Task: give the experimental result for Se (amorphous, vitreous, 298 K).
Answer: microindentation hardness 29 kgf/mm²

Task: give the experimental result for AgGaSe2 (I-42d, polycrystal, chalcopyrite).
Answer: microindentation hardness 450 kgf/mm²

Task: give the experimental result for TiSi2 (100 g load).
Answer: microindentation hardness 986 kgf/mm²

Task: give the experimental result for GeSe3.5 (amorphous).
Answer: microindentation hardness 103 kgf/mm²

Q: What microindentation hardness has been measured for CdTe (β)?
A: 60 kgf/mm².

Q: What microindentation hardness has been measured for ZrO2 (listed under fluorite structure)?
A: 1200 kgf/mm².

Q: What microindentation hardness has been measured for Al3Mg4 (polycrystal, γ, 50 g load)?
A: 226 kgf/mm².

Task: give the experimental result for MgO.
Answer: microindentation hardness 500 kgf/mm²

Task: give the experimental result for Al (1 g load, annealed, automatic loading, mean of 10).
Answer: microindentation hardness 19 kgf/mm²

Task: give the experimental result for VC0.46 (hexagonal, load 50 g).
Answer: microindentation hardness 1910 kgf/mm²

Task: give the experimental result for MnO (Fm-3m, manganosite).
Answer: microindentation hardness 400 kgf/mm²

Q: What microindentation hardness has been measured for WSi2 (50 g load)?
A: 1260 kgf/mm².

Task: give the experimental result for TiN (film, 293 K).
Answer: microindentation hardness 1950 kgf/mm²

Task: give the experimental result for Ta5Ge3 (α).
Answer: microindentation hardness 1600 kgf/mm²

Task: give the experimental result for HfSi2 (50 gf load).
Answer: microindentation hardness 930 kgf/mm²

Q: What microindentation hardness has been measured for MoB2 (P6/mmm, AlB2 type, 100 g load)?
A: 1280 kgf/mm².

Task: give the experimental result for Al (metal side of diffusion-annealed Al-Cu joint).
Answer: microindentation hardness 38 kgf/mm²

Task: give the experimental result for Al0.9787Cu0.0213 (polycrystal, solid-solution grain in air-cooled alloy, composition from hardness calibration curve, 298 K).
Answer: microindentation hardness 89 kgf/mm²

Task: give the experimental result for TiSi2 (Fddd, ceramic, C54, 100 g load, hot-pressed).
Answer: microindentation hardness 870 kgf/mm²

Q: What microindentation hardness has been measured for Co3B (Pnma, polycrystal, Fe3C type, 50 g load, approximate value, annealed cast alloy)?
A: 1140 kgf/mm².

Task: give the experimental result for GaSb.
Answer: microindentation hardness 469 kgf/mm²

Task: give the experimental result for TiB2 (50 g load, 293 K).
Answer: microindentation hardness 3480 kgf/mm²

Q: What microindentation hardness has been measured for ThC2 (1.07% free C, load 200 g)?
A: 600 kgf/mm².

Task: give the experimental result for CoTe2.
Answer: microindentation hardness 300 kgf/mm²

Task: give the experimental result for ZrC (cubic).
Answer: microindentation hardness 2920 kgf/mm²

Task: give the experimental result for WCoB (Pnma, TiNiSi type, 50 gf load; hardness is load-dependent).
Answer: microindentation hardness 4650 kgf/mm²

Task: give the experimental result for HfN0.86 (Fm-3m, B1).
Answer: microindentation hardness 1640 kgf/mm²

Task: give the experimental result for MgZn (25 g load, platelets in alloy solidified by rapid pressurization, 51.5 at.% Zn).
Answer: microindentation hardness 316 kgf/mm²

Q: What microindentation hardness has been measured for Ag3SbS3 (pyrargyrite, natural mineral, mean value)?
A: 88 kgf/mm².

Task: give the experimental result for Cu5Ge4As3Se6 (50 g load, limit of homogeneous range).
Answer: microindentation hardness 430 kgf/mm²

Task: give the experimental result for TaC0.85 (load 50 g).
Answer: microindentation hardness 2380 kgf/mm²

Task: give the experimental result for CeSi2 (load 50 g).
Answer: microindentation hardness 540 kgf/mm²